Laboratory data

formula	refractive index (measured)
K2Ca4Be4Al2Si24O60(H2O) (at 589 nm, milarite)	1.532
Se (amorphous)	2.5